Measured properties

## BaCo1.2Ti1.2Fe9.6O19 (ceramic, M-type hexaferrite, sintered with 3 wt% Bi2O3 and 0.50 wt% Nb2O5, 4.65% porosity)
Measured results
saturation magnetisation: 0.30566 T

## FeCo (approximate saturation induction, annealed alloy)
Measured results
saturation magnetisation: 2.4 T

## Fe3O4 (Fd-3m, magnetite, 298 K)
Measured results
saturation magnetisation: 0.597 T

## MnBi (P63/mmc, NiAs type, low-temperature phase, 300 K)
Measured results
saturation magnetisation: 0.754 T

## NiFe2O4 (Fd-3m, spinel, 298 K)
Measured results
saturation magnetisation: 0.328 T

## Fe0.737Si0.164Al0.099 (9.5 wt% Si, 5.5 wt% Al, saturation induction)
Measured results
saturation magnetisation: 1 T

## Ni50.6Mn28.0Ga21.5 (martensite)
Measured results
saturation magnetisation: 0.594 T

## Fe0.717Al0.283 (16 wt% Al)
Measured results
saturation magnetisation: 0.8 T